Reported measurements

By experiment, one obtains for Sr2FeMoO6 (polycrystal, tetragonal double perovskite, strong Fe/Mo disorder, annealed 960 C) a saturation moment per atom of 0.22 μB.